formula	ferroelectric Curie temperature (lab-measured) [°C]
K8Sr42Nb108O316	120
PbNb2O6	560
K0.47Na0.47Ba0.06Nb0.94Zr0.003Ti0.057O3	318
Bi0.34Sc0.34Pb0.66Ti0.66O3 (ceramic, tetragonal perovskite)	460
Na0.5Bi4.5Ti4O15 (ceramic)	654
BaTiO3 (tetragonal, tetragonal to cubic transition, unirradiated)	120
PrBi3Ti3O12	400
K0.4608Na0.4992Bi0.02Ag0.02Nb0.912Sb0.048Zr0.04O3 (approximate)	220
Ba0.92Ca0.08TiO3 (ceramic)	113
KTa0.5Nb0.5O3 (approximate, cubic to tetragonal)	100
Bi0.425Na0.425Ba0.15Ti0.97Mn0.01Nb0.02O3 (ceramic)	260
LaBi4Ti3FeO15 (layer-structure oxide, ferroelectricity marked uncertain)	600